Measured properties

| composition | defect level below the conduction band [eV], measured |
|---|---|
| SiC (P63mc, film, 4H, double acceptor (2-/-), Z1/2, n-type epilayer, for C vacancy) | 0.7 |
| CdS (donor, In on Cd site, approximate, for In) | 0.03 |
| Ge (donor, for Sb) | 0.009 |
| Si (donor, neutral pair (0/+), for sulfur pair) | 0.18 |
| Si (donor, ground state, for As) | 0.053 |
| Ge (acceptor, for Fe) | 0.27 |
| Si (band of levels, after plastic deformation, for dislocation) | 0.67 |
| Si (donor, oxygen complex formed by heat treatment, for O) | 0.16 |
| BN (P63/mmc, film, hexagonal, donor, measured above 700 K, for Si) | 1.2 |
| GaN (film, n-type, dislocation-related, for threading dislocation) | 0.6 |
| Si (acceptor, interstitial Ta, for Ta) | 0.22 |
| Si (donor, singly ionized pair, for S pair) | 0.37 |
| Ge (donor ionisation energy, for As) | 0.013 |
| Si (donor, for S) | 0.31 |
| Si (acceptor, interstitial carbon (split-interstitial), for C) | 0.1 |
| Si (double donor, (+/++) level, emission energy, average over donor family, for oxygen thermal donor) | 0.15 |
| SiC (4H, donor, Z0/Z+ transition, for Z1/Z2 defect (carbon vacancy related)) | 0.4 |
| Si (negative-U centre, two electrons emitted together, for interstitial B) | 0.45 |
| Si (donor, optical ionisation energy, for Bi) | 0.071 |
| GaP (isoelectronic electron trap, neighbouring Ga and P sites, for Zn-O complex) | 0.3 |
| Si ((111) face, acceptor, 0/- transition, interface defect with oxide, for Si dangling bond at Si/SiO2 interface (Pb centre)) | 0.25 |
| PbS (donor, for excess Pb) | 0.03 |
| Si (donor (0/+), DLTS activation energy, for TiH complex) | 0.07 |
| InP (donor, substitutional, for Au) | 0.55 |